Reported measurements

composition & method & heat of fusion [kJ/mol] \\
\hline
LiBO2 (monoclinic) & experiment & 33.85 \\
Sb2Te3 & experiment & 98.9 \\
Se & experiment & 6.69 \\
Am & experiment & 14 \\
Ba(OH)2 (orthorhombic) & experiment & 19.2 \\
NbF5 & experiment & 12.2 \\
Na2Si2O5 & experiment & 35.564 \\
Nb2O5 & experiment & 104.3 \\